[experimental] Li (Im-3m, bcc, 295 K): resistivity = 9.3 μΩ cm
[experimental] Pb (fcc): resistivity = 19 μΩ cm